Values from experiment

composition, source, heat capacity [J/(mol K)]
"MgFe2O4 (α, 298 K)", lab-measured, 144
ZrC, lab-measured, 38
"Ti (mean over 0-100 C, 273 to 373 K)", lab-measured, 24.9
"As4O6 (monoclinic, 300 K)", lab-measured, 194.4